Sn3O4 (powder, triclinic, 3d3/2, overall peak, C 1s at 284.8 eV, for Sn) by measurement -> core-level binding energy 494.8 eV
Mg3Si4O10(OH)2 (talc, Si 2p3/2, for Si) by measurement -> core-level binding energy 103.1 eV
PbI2 (film, I 3d5/2, film on nanocrystalline NiO, for I) by measurement -> core-level binding energy 618.9 eV
Ni (film, 2p3/2, Ni-Ni bond, metallic Ni within TiB2 film, C 1s at 284.8 eV, for Ni, 298 K) by measurement -> core-level binding energy 852.67 eV
VN (film, V 2p, nitride component in worn Zr-V-N film, for V) by measurement -> core-level binding energy 513.5 eV
GaP (3d, mean of doublet, relative to valence band top, for Ga) by measurement -> core-level binding energy 18.55 eV
TiO2 (O 1s, for O) by measurement -> core-level binding energy 529.8 eV
FeOOH (amorphous, film, 2p1/2, for Fe) by measurement -> core-level binding energy 724.7 eV
MgO (film, 1s, MgO at MgO/Co interface, C 1s at 284.6 eV, for Mg) by measurement -> core-level binding energy 1303.8 eV
SiO2 (amorphous, film, O 1s, interfacial layer on Si, for O) by measurement -> core-level binding energy 533 eV
Er (4p1/2, for Er) by measurement -> core-level binding energy 366.2 eV
TiO2 (film, 2p1/2, nanoporous undoped film, for Ti, 298 K) by measurement -> core-level binding energy 464.3 eV